For FeP2, the band gap is 0.37 eV.

For AgAlP2Se6, E_g = 2.42 eV.